formula	cohesive energy (lab-measured) [eV per atom]
O2 (solid, heat of atomization at melting point)	2.6
Li (Im-3m, bcc)	1.66
Na (sublimation energy)	1.1054